Researchers measured Si (film, polysilicon, 3 um thick, MUMPS process) and found that its Young's modulus is 169 GPa.
When Si (along [100], 300 K) is measured, the Young's modulus is 131 GPa.
When Ce is measured, the Young's modulus is 33.5 GPa.
When MgAl2O4 (ceramic, spinel, sintered, ca. 5% porosity) is measured, the Young's modulus is 238 GPa.
When BAs is measured, the Young's modulus is 388 GPa.
Researchers measured Fe3Al and found that its Young's modulus is 140 GPa.
When Al2O3 (along c, 293 K) is measured, the Young's modulus is 460 GPa.
Researchers measured Zn (hexagonal) and found that its Young's modulus is 92.7 GPa.